Reported measurements

Task: give the experimental result for Y3Al5O12 (Ia-3d, at 700 nm, Nd-doped).
Answer: refractive index 1.8

Task: give the experimental result for BaF2 (at 1367 nm, 293 K).
Answer: refractive index 1.5

Task: give the experimental result for CoSO4(H2O)7 (at 589 nm, bieberite).
Answer: refractive index 1.5

Q: What refractive index has been measured for CaAl(PO4)(OH)2(H2O) (C2221, at 589 nm, foggite, middle principal value)?
A: 1.6.

Q: What refractive index has been measured for FeSiO3 (at 589 nm, orthoferrosilite (orthorhombic), middle principal value)?
A: 1.8.

Q: What refractive index has been measured for Ge20Se80 (amorphous, at 1800 nm)?
A: 2.4.

Task: give the experimental result for NH4Pr(SeO4)2 (at 589 nm, middle principal value).
Answer: refractive index 1.7

Task: give the experimental result for Si (at 1200 nm).
Answer: refractive index 3.5

Task: give the experimental result for Al3(PO4)2(OH)3(H2O)5 (at 589 nm, wavellite, least principal value).
Answer: refractive index 1.5

Q: What refractive index has been measured for CaB2Si2O8 (at 589 nm, danburite, middle principal value)?
A: 1.6.

Q: What refractive index has been measured for PbClF (at 589 nm, matlockite, greatest principal value)?
A: 2.1.

Task: give the experimental result for Si (terahertz range, high-resistivity intrinsic wafer).
Answer: refractive index 3.4

Q: What refractive index has been measured for BaF2(HF) (at 589 nm, least principal value)?
A: 1.4.

Q: What refractive index has been measured for TiO2 (at 589 nm, brookite, greatest principal value)?
A: 2.7.

Q: What refractive index has been measured for PbCO3 (at 687 nm, cerussite, greatest principal value)?
A: 2.1.

Task: give the experimental result for Al2O3 (R-3c, at 550 nm, α, corundum (ruby), ruby, about 0.05% Cr2O3, along c).
Answer: refractive index 1.8

Task: give the experimental result for Cu(UO2)2(AsO4)2(H2O)8 (P4/nmm, at 589 nm, metazeunerite, natural, Tintic; water content may vary, in the basal plane).
Answer: refractive index 1.6

Q: What refractive index has been measured for Li(N2H5)SO4 (at 436 nm, along a, 298 K)?
A: 1.5.

Q: What refractive index has been measured for Ni (at 400 nm)?
A: 1.6.

Q: What refractive index has been measured for Gd(BrO3)3(H2O)9 (at 589 nm, greatest principal value)?
A: 1.6.

Q: What refractive index has been measured for Si (at 632 nm, 298 K)?
A: 3.9.

Task: give the experimental result for FeAl2(SO4)4(H2O)22 (P2/m, at 589 nm, halotrichite, greatest principal value).
Answer: refractive index 1.5

Task: give the experimental result for Na2B4O7(H2O)10 (at 589 nm, borax, middle principal value, 298 K).
Answer: refractive index 1.5

Q: What refractive index has been measured for ZnS (film, at 2000 nm, thermally evaporated)?
A: 2.2.

Q: What refractive index has been measured for NaCl (at 10600 nm, halite)?
A: 1.5.

Task: give the experimental result for GeO2 (amorphous).
Answer: refractive index 1.6

Q: What refractive index has been measured for KFe3H8(PO4)6(H2O)6 (at 589 nm, along c)?
A: 1.6.

Q: What refractive index has been measured for PbCl2 (yellow light)?
A: 2.2.

Task: give the experimental result for Y3Al5O12 (at 1600 nm, Nd-doped, 293 K).
Answer: refractive index 1.8

Task: give the experimental result for HfO2 (film).
Answer: refractive index 2

Task: give the experimental result for KCl (transparent region).
Answer: refractive index 1.4

Q: What refractive index has been measured for As2Se3 (amorphous, at 1560 nm, glass fibre)?
A: 2.8.